Reported measurements

compound & method & effective paramagnetic moment [μB] \\
\hline
MoCl3 (monoclinic AlCl3-type, for Mo, 90 K) & experiment & 0.25 \\
DyAl2 (for Dy) & experiment & 12 \\
ErAl3 (for Er) & experiment & 9.9 \\
La0.5Sr1.5CoO4 (K2NiF4 type, approximate, paramagnetic region, for Co) & experiment & 2.8 \\